Experimental results

By experiment, one obtains for Fe3(PO4)2(H2O)8 (at 589 nm, vivianite, greatest principal value) a refractive index of 1.629.